[experimental] KCN (I, to II, 423 K): transition pressure = 0.39 GPa
[experimental] Rb (oC52 (Rb-III), to incommensurate tI19.3 (Rb-IV), 298 K): transition pressure = 16.6 GPa
[experimental] TlNO3 (II, to phase III, 367.7 K): transition pressure = 0.295 GPa
[experimental] KH (Fm-3m, rock-salt, to CsCl structure): transition pressure = 4 GPa
[experimental] CuInSe2 (chalcopyrite, to high-pressure cubic phase, 300 K): transition pressure = 6 GPa
[experimental] Bi (mC4, to body-centred tetragonal incommensurate host-guest structure): transition pressure = 2.8 GPa
[experimental] InSb (ZnS type, to NaCl or NiAs type (coordination 4 to 6)): transition pressure = 2.1 GPa
[experimental] As (R-3m, α-As, to α-Po type (simple cubic)): transition pressure = 25 GPa
[experimental] NaCl (Fm-3m, B1, to B2): transition pressure = 29 GPa
[experimental] AlAs (F-43m, zincblende, to NiAs structure, on loading): transition pressure = 12 GPa
[experimental] Y (hP4, to hR24): transition pressure = 50 GPa
[experimental] SmH3 (hcp, to fcc): transition pressure = 2 GPa
[experimental] P (orthorhombic, to rhombohedral; sluggish, pressure of equal phase fractions, 298 K): transition pressure = 5.5 GPa
[experimental] CaF2 (Fm-3m, fluorite, to orthorhombic high-pressure phase): transition pressure = 8.8 GPa
[experimental] Zr (ω (hexagonal), to β (bcc)): transition pressure = 30 GPa
[experimental] CoI2 (isostructural, antiferromagnetic insulator to nonmagnetic metal): transition pressure = 12.5 GPa
[experimental] AlAs (F-43m, zincblende, on loading, to a structure not identified): transition pressure = 12.4 GPa
[experimental] Zr (ω, to β phase, 298 K): transition pressure = 33 GPa
[experimental] H2O (ice Ih, to ice III, increasing pressure, 253 K): transition pressure = 0.2 GPa
[experimental] Tb (hR9, to hP4): transition pressure = 10 GPa
[experimental] TmSe0.32Te0.68 (semiconductor to intermediate-valent metal, electronic transition): transition pressure = 1.4 GPa
[experimental] Pa (tetragonal, to orthorhombic alpha-uranium structure, 300 K): transition pressure = 77 GPa
[experimental] Cd3P2 (powder): transition pressure = 4 GPa
[experimental] AlSb (F-43m, zincblende, to beta-Sn structure, equilibrium value from loading and unloading): transition pressure = 5.3 GPa